{"formula": "Cu2ZnSn(S0.77Se0.23)4 (polycrystal, optical absorption)", "source": "measured", "optical gap [eV]": 1.35}
{"formula": "TiO2 (I41/amd, film, anatase, indirect, annealed anodic layers, compact and nanotubular, photocurrent spectroscopy)", "source": "measured", "optical gap [eV]": 3.15}
{"formula": "As2Se3 (amorphous, film)", "source": "measured", "optical gap [eV]": 1.78}
{"formula": "Ga2S3 (α, 77 K)", "source": "measured", "optical gap [eV]": 3.42}
{"formula": "TiO2 (I41/amd, anatase, approximate)", "source": "measured", "optical gap [eV]": 3.2}
{"formula": "InAs0.04Sb0.96 (film, melt-epitaxy layer on GaAs, infrared transmittance, 298 K)", "source": "measured", "optical gap [eV]": 0.1}
{"formula": "CuInSe2 (film, chalcopyrite, approximate, anomalously high, flash-evaporated film)", "source": "measured", "optical gap [eV]": 1.15}
{"formula": "ZnO (film, pyrolyzed at 500 C, annealed at 600 C, Tauc plot)", "source": "measured", "optical gap [eV]": 3.28}
{"formula": "TiO2 (I41/amd, film, anatase, indirect, spray-deposited, 590 nm thick, Tauc plot)", "source": "measured", "optical gap [eV]": 3.39}
{"formula": "TiO2 (undoped, Kubelka-Munk UV-vis)", "source": "measured", "optical gap [eV]": 3.26}
{"formula": "Ge2Sb2Te5 (film, hexagonal, indirect, absorption edge extrapolation)", "source": "measured", "optical gap [eV]": 0.5}
{"formula": "GeSe (indirect, E parallel to b, along b, 300 K)", "source": "measured", "optical gap [eV]": 1.08}
{"formula": "HfO2 (film, sputtered Hf oxidized at 400 C, ellipsometry)", "source": "measured", "optical gap [eV]": 5.2}
{"formula": "Nb2O5 (film, anodic film crystallised under argon, photocurrent spectroscopy)", "source": "measured", "optical gap [eV]": 3.15}
{"formula": "TiO2 (I41/amd, powder, anatase, mixed anatase-rutile powder, diffuse reflectance Tauc plot)", "source": "measured", "optical gap [eV]": 3.2}
{"formula": "CdS (film, direct, air annealed, chemical bath pH 10.5, optical transmission)", "source": "measured", "optical gap [eV]": 2.25}
{"formula": "TiS3 (monoclinic, nanoribbons, diffuse reflectance)", "source": "measured", "optical gap [eV]": 0.94}
{"formula": "GaSe (approximate one-photon absorption edge, 298 K)", "source": "measured", "optical gap [eV]": 2.0}
{"formula": "V2O5 (film, orthorhombic, direct forbidden fit, pulsed laser deposited at 220 °C, traces of lower vanadium oxides, transmission Tauc plot)", "source": "measured", "optical gap [eV]": 2.52}
{"formula": "In1.9Co0.1O3 (film, direct, 5 at% Co target, grown on quartz at 400 C in vacuum, Tauc plot)", "source": "measured", "optical gap [eV]": 4.0}
{"formula": "WO3 (film, film by thermal oxidation of W at 700-750 C)", "source": "measured", "optical gap [eV]": 2.5}
{"formula": "ZnO (film, direct; SILAR film annealed at 450 C in 2.5 litre/min oxygen, UV-VIS absorbance Tauc plot, 298 K)", "source": "measured", "optical gap [eV]": 3.21}
{"formula": "CdTe (F-43m, film, zincblende, direct allowed, flash evaporated, substrate at 100 C, Tauc plot)", "source": "measured", "optical gap [eV]": 1.5}
{"formula": "EuS (Fm-3m, cubic, 4f-5d transition edge)", "source": "measured", "optical gap [eV]": 1.65}
{"formula": "Ba2TbBi0.5Sb0.5O6 (polycrystal, cubic double perovskite, direct transition assumed, diffuse reflectance Tauc plot)", "source": "measured", "optical gap [eV]": 2.45}
{"formula": "DyMn2O5 (polycrystal, Kubelka-Munk (F(R)E)^2 plot, called indirect by the source, UV-visible diffuse reflectance, 298 K)", "source": "measured", "optical gap [eV]": 1.57}
{"formula": "InP (approximate transmission edge)", "source": "measured", "optical gap [eV]": 1.24}
{"formula": "PdPS (optical transmission, 298 K)", "source": "measured", "optical gap [eV]": 1.38}
{"formula": "Cu2S (direct)", "source": "measured", "optical gap [eV]": 1.2}
{"formula": "In2O3 (bixbyite, observed optical gap, lower direct transitions forbidden)", "source": "measured", "optical gap [eV]": 3.4}
{"formula": "CsCuCl3 (film, perovskite, direct, UV-Vis Tauc plot)", "source": "measured", "optical gap [eV]": 2.2}
{"formula": "C (amorphous, film, tetrahedral amorphous carbon (ta-C), E04 gap, photon energy at absorption coefficient 1e4 cm-1; undoped, UV-visible spectrophotometry)", "source": "measured", "optical gap [eV]": 1.82}